As measured, Ac (Fm-3m, fcc) is found to have a unit cell of a = 5.311 Å.

As measured, TlIO3 (R3m, trigonal) is found to have a unit cell of a = 6.346 Å, c = 7.923 Å.

TiAl3 (I4/mmm, D0_22) was studied experimentally, and its unit cell equals a = 3.846 Å, c = 8.594 Å.

As measured, U3O7 (tetragonal) is found to have a unit cell of a = 5.381 Å, c = 5.54 Å.

As measured, Cs2NaLuCl6 (Fm-3m, elpasolite (cubic K2NaAlF6 type)) is found to have a unit cell of a = 10.655 Å.

As measured, Be (P63/mmc, α, hcp, 293 K) is found to have a unit cell of a = 2.267 Å, c = 3.594 Å.

As measured, NpF4 (monoclinic ZrF4 type, body-centred I2/c setting) is found to have a unit cell of a = 10.28 Å, b = 10.64 Å, c = 8.32 Å.

Sm0.5Ca0.5Mn0.8Cr0.2O3 (polycrystal, orthorhombic perovskite, Pnma, 298 K) was studied experimentally, and its unit cell equals a = 5.419 Å, b = 7.584 Å, c = 5.363 Å.